- Co (α, 298.16 K): heat capacity (measured) 6 cal/(mol K)
- AuCl (298 K): heat capacity (measured) 12 cal/(mol K)
- FeSi (ε, 293 K): heat capacity (measured) 12 cal/(mol K)
- PbO (red, 298 K): heat capacity (measured) 11 cal/(mol K)
- LaN (293 K): heat capacity (measured) 11 cal/(mol K)
- C (Fd-3m, diamond, 283.9 K): heat capacity (measured) 1.4 cal/(mol K)
- Nd2Se3 (298 K): heat capacity (measured) 31 cal/(mol K)
- Rh (273 K): heat capacity (measured) 6.1 cal/(mol K)
- NaAlSiO4 (nepheline, 298 K): heat capacity (measured) 28 cal/(mol K)
- Ga2S3 (298 K): heat capacity (measured) 25 cal/(mol K)
- Ba2TiO4 (298 K): heat capacity (measured) 36 cal/(mol K)
- FeI2 (298 K): heat capacity (measured) 20 cal/(mol K)
- MnO (298 K): heat capacity (measured) 10 cal/(mol K)
- Pb2SiO4 (298 K): heat capacity (measured) 33 cal/(mol K)
- As (rhombohedral): heat capacity (measured) 5.9 cal/(mol K)
- Ce2(SO4)3 (273 to 373 K): heat capacity (measured) 66 cal/(mol K)
- CaS (298 K): heat capacity (measured) 11 cal/(mol K)
- CrCl2 (298 K): heat capacity (measured) 17 cal/(mol K)
- RbCl (298 K): heat capacity (measured) 12 cal/(mol K)
- V (298 K): heat capacity (measured) 5.7 cal/(mol K)
- VC0.887 (298.15 K): heat capacity (measured) 7.7 cal/(mol K)
- Pb3(AsO4)2 (286 to 370 K): heat capacity (measured) 66 cal/(mol K)
- ScCl3 (298 K): heat capacity (measured) 22 cal/(mol K)
- ZrB2 (298.15 K): heat capacity (measured) 12 cal/(mol K)
- TaC (extrapolated to 298.15 K; 6.26% total carbon, free carbon content uncertain, 298.15 K): heat capacity (measured) 8.8 cal/(mol K)
- TiC (293 K): heat capacity (measured) 8 cal/(mol K)
- PuF3 (298 K): heat capacity (measured) 23 cal/(mol K)
- NiSe1.25 (298 K): heat capacity (measured) 14 cal/(mol K)
- CoS0.89 (298 K): heat capacity (measured) 11 cal/(mol K)
- Mo5Si3 (298 K): heat capacity (measured) 43 cal/(mol K)
- I2 (orthorhombic): heat capacity (measured) 13 cal/(mol K)
- Mg3Si2O5(OH)4 (antigorite, 298 K): heat capacity (measured) 65 cal/(mol K)